Measured properties

## Al2O3 (mean over 0-100 C, 273 to 373 K)
Experimental results
heat capacity: 78 J/(mol K)

## Al23O27N5 (ceramic, cubic ALON, 300 K)
Experimental results
heat capacity: 869 J/(mol K)

## NH4NO3 (solid)
Experimental results
heat capacity: 137.2 J/(mol K)

## TaN (ε, hexagonal)
Experimental results
heat capacity: 41 J/(mol K)

## CsI (298 K)
Experimental results
heat capacity: 52.777 J/(mol K)

## Al2O3 (ruby, Cr-doped, 1.6e19 cm-3, 300 K)
Experimental results
heat capacity: 77.5 J/(mol K)

## CuCl2 (298 K)
Experimental results
heat capacity: 72.206 J/(mol K)

## CaO (lime, 298 K)
Experimental results
heat capacity: 42.8 J/(mol K)

## Cs (298 K)
Experimental results
heat capacity: 32 J/(mol K)

## MgSiO3 (perovskite, 300 K)
Experimental results
heat capacity: 80.6 J/(mol K)

## CsClO4 (298 K)
Experimental results
heat capacity: 108.3 J/(mol K)

## CaCO3 (calcite, 294 K)
Experimental results
heat capacity: 81.5 J/(mol K)

## InP (zincblende, 298 K)
Experimental results
heat capacity: 45.2 J/(mol K)

## Cu (mean over range, 273 to 373 K)
Experimental results
heat capacity: 24.53 J/(mol K)

## Al (A5L conductor grade, 293.15 K)
Experimental results
heat capacity: 24 J/(mol K)

## GdAl2 (298 K)
Experimental results
heat capacity: 74.1 J/(mol K)

## CaF2 (Kodak Irtran 3)
Experimental results
heat capacity: 66.6 J/(mol K)

## Ta (bcc, 293 K)
Experimental results
heat capacity: 25.41 J/(mol K)

## KAlSiO4 (kaliophillite, 298.15 K)
Experimental results
heat capacity: 119.7 J/(mol K)

## As2O3 (arsenolite, 298 K)
Experimental results
heat capacity: 95.65 J/(mol K)

## CaSO4 (298.15 K)
Experimental results
heat capacity: 100 J/(mol K)

## Ge (298 K)
Experimental results
heat capacity: 22.49 J/(mol K)

## Cd (mean over 0 to 100 C, 273 to 373 K)
Experimental results
heat capacity: 25.9 J/(mol K)

## Lu (column labelled Cv in source, 298 K)
Experimental results
heat capacity: 26.9 J/(mol K)